Reported measurements

Ca70Al30 (amorphous, metallic glass) | lab-measured | resistivity 310 μΩ cm
W (conductivity, commercial purity, 298 K) | lab-measured | resistivity 5.49 μΩ cm
NbCoSb (polycrystal, 6.2e+21 carriers per cm³, half-Heusler, hot pressed at 1050 C, 94% dense, 298 K) | lab-measured | resistivity 292 μΩ cm
Cu (commercially pure, 293 K) | lab-measured | resistivity 1.69 μΩ cm
PuP (Fm-3m, NaCl type, 298 K) | lab-measured | resistivity 752 μΩ cm
TbB6 (ceramic, hot-pressed, extrapolated to zero porosity, 298 K) | lab-measured | resistivity 19 μΩ cm
Zn (hcp, 293 K) | lab-measured | resistivity 5.9 μΩ cm
W (293 K) | lab-measured | resistivity 5.479 μΩ cm